In the laboratory, LiNbO3 (rhombohedral) shows a piezoelectric coefficient d22 of 20 pC/N.

According to lab measurements, LiNbO3 (298 K) has a piezoelectric coefficient d22 of 20.8 pC/N.